Experimental results

Q: What superconducting temperature has been measured for TlBa2CaCu2O7 (Tl-1212)?
A: 103 K.

Task: give the experimental result for Tl1.8Ca0.02Ba2Cu1.1O6.3 (Tl2021, body-centered tetragonal).
Answer: superconducting temperature 20 K

Task: give the experimental result for Nb3Ge (Pm-3n, A15, neutron-irradiated to 3.4e19 n/cm2, order parameter 0.46).
Answer: superconducting temperature 4.4 K

Q: What superconducting temperature has been measured for Ta0.50V0.50 (Im-3m, A2)?
A: 2.4 K.

Q: What superconducting temperature has been measured for Sc2Fe3Si5?
A: 4.6 K.

Q: What superconducting temperature has been measured for Tl2Ba2CuO6 (approximate value)?
A: 90 K.

Task: give the experimental result for MoTe2 (Pmn21, Td, bulk).
Answer: superconducting temperature 0.12 K

Task: give the experimental result for Nb0.058Mo0.346Re0.139Ru0.380Rh0.077 (P63/mmc, hcp).
Answer: superconducting temperature 7.5 K

Q: What superconducting temperature has been measured for BaBi3?
A: 6 K.

Q: What superconducting temperature has been measured for SmBa2Cu3O7.11 (orthorhombic, resistive midpoint, as grown in O2)?
A: 94 K.

Task: give the experimental result for BaFe1.9Ni0.1As2.
Answer: superconducting temperature 20 K

Task: give the experimental result for Ba0.60K0.40BiO3 (grown from molten KOH).
Answer: superconducting temperature 30 K

Q: What superconducting temperature has been measured for La (impure early sample)?
A: 4.7 K.

Task: give the experimental result for FeSe (undoped, approximate).
Answer: superconducting temperature 9 K

Q: What superconducting temperature has been measured for Mo3Si (crystalline)?
A: 1.4 K.

Q: What superconducting temperature has been measured for Nb3Sn0.8Sb0.2 (Pm-3n, Cr3Si type)?
A: 18 K.

Task: give the experimental result for TlBa2Ca2Cu3O9 (Tl1223, oxygen-deficient).
Answer: superconducting temperature 120 K

Task: give the experimental result for URu2Si2.
Answer: superconducting temperature 1.5 K

Task: give the experimental result for K0.1Li0.02WO2.88F0.12 (onset).
Answer: superconducting temperature 1.1 K

Q: What superconducting temperature has been measured for GdBa2Cu3O7 (approximate value)?
A: 95 K.

Q: What superconducting temperature has been measured for Ce2PdIn8?
A: 0.68 K.

Q: What superconducting temperature has been measured for Nb3Te4 (hexagonal)?
A: 1.5 K.

Task: give the experimental result for PrMo6Se8 (Chevrel phase, rhombohedral).
Answer: superconducting temperature 9.2 K

Q: What superconducting temperature has been measured for YNi2B2C (I4/mmm, LuNi2B2C type)?
A: 16 K.